Reported measurements

According to lab measurements, Cr (at 633 nm) has a refractive index of 3.6. In the laboratory, KH2PO4 (at 200 nm, absolute index, in the basal plane, 298 K) shows a refractive index of 1.6. According to lab measurements, Ta2O5 (at 400 nm) has a refractive index of 2.3. In the laboratory, WSe2 shows a refractive index of 4.5. According to lab measurements, ZnSiN2 (film, at 676.4 nm, TE max guided mode, assumed to be n_z, along c) has a refractive index of 2.2. In the laboratory, AlPO4(H2O)2 (at 589 nm, variscite, least principal value) shows a refractive index of 1.6. In the laboratory, KNbO3 (orthorhombic perovskite, mm2, along c) shows a refractive index of 2.2. According to lab measurements, CsAl(SiO3)2 (at 589 nm) has a refractive index of 1.5. In the laboratory, KBr (infrared optical material) shows a refractive index of 1.5. In the laboratory, Na0.63Ca0.37Al1.37Si2.63O8 (at 589 nm, andesine, least principal value) shows a refractive index of 1.5. In the laboratory, NaNO3 (ordinary ray, in the basal plane) shows a refractive index of 1.6. According to lab measurements, ZnO (film, vapour-deposited film, visible light near 500 nm) has a refractive index of 2.